Laboratory data

When LiCl is measured, the electronic permittivity is 2.8.